Reported measurements

compound & method & cohesive energy [kJ/mol] \\
\hline
KCl & experiment & 656 \\
C (sublimation enthalpy to atoms) & experiment & 717 \\
Cr (standard atomization enthalpy) & experiment & 398 \\
U (sublimation enthalpy to atoms) & experiment & 533 \\
Sb (atomization enthalpy at 25 C, 298 K) & experiment & 264.4 \\
Ti (enthalpy of atomization to monatomic gas at 298 K, 298 K) & experiment & 468.6 \\
Rh (Fm-3m, fcc, heat of atomization at 298 K, 298 K) & experiment & 578 \\
Er (enthalpy of atomization at 298.15 K, 298.15 K) & experiment & 317.1 \\